CeNi is metallic, so its band gap is 0 eV.

For CeIr2, the band gap is zero.